Experiments find that MnIn0.3Cr1.7S4 has a Curie temperature of 36 K.
Experiments find that La0.8Ca0.2Mn0.8Fe0.2O3 has a Curie temperature of 70 K.
Experiment gives Gd5Si4 a Curie temperature of 330 K.
Experiment gives PrNi a Curie temperature of 20 K.
Experiment gives Fe0.512Ni0.488 (50 mass% Ni) a Curie temperature of 753 K.
Experiments find that CoPt3 (Pm-3m, Cu3Au type, atomically ordered) has a Curie temperature of 290 K.
Experiment gives FeCoP a Curie temperature of 425 K.
Experiment gives La0.7Ba0.3MnO3 a Curie temperature of 319 K.
Experiments find that La0.7Ca0.2Sr0.1MnO3 has a Curie temperature of 308 K.
Experiment gives Fe2P (at 1 atm) a Curie temperature of 221 K.
Experiment gives YCo5 (P6/mmm, CaZn5 type) a Curie temperature of 975 K.
Experiments find that (Cr1.01Sb)0.4(Fe1.22Sb)0.6 has a Curie temperature of 90 K.
Experiment gives Pt0.75Cr0.25 (approximate) a Curie temperature of 423 K.
Experiments find that Gd4.25Pr0.75Si3.2Sn0.8 (Pnma, polycrystal, Gd5Si4 type orthorhombic, minimum of dM/dT in 1.6 T field; minor GdSi-type phase present) has a Curie temperature of 309.5 K.
Experiments find that Tb0.803Pr0.197 (P63/mmc, hcp, hcp phase formed by low-temperature martensitic transformation) has a Curie temperature of 163.5 K.
Experiment gives MnAl a Curie temperature of 650 K.